Task: give the experimental result for NiTi (shape memory alloy, near-equiatomic).
Answer: density 6450 kg/m³

Task: give the experimental result for VC.
Answer: density 5770 kg/m³

Q: What density has been measured for Cr (Im-3m, bcc)?
A: 7140 kg/m³.

Task: give the experimental result for Mg (293 K).
Answer: density 1740 kg/m³

Q: What density has been measured for CaSO4 (anhydrite, mineral cement in sandstone)?
A: 2980 kg/m³.

Task: give the experimental result for Pa (α-Pa, 298 K).
Answer: density 15400 kg/m³

Task: give the experimental result for WSi2 (I4/mmm, C11b).
Answer: density 9870 kg/m³

Q: What density has been measured for MnS (298 K)?
A: 3990 kg/m³.